Table 3. Bandgap of some solids
Material	Eg (eV)
TlInS₂	2.2
Tl₂Mo₆Se₆	0
Tl₄SiS₄	2.2
TlGaS₂	2.45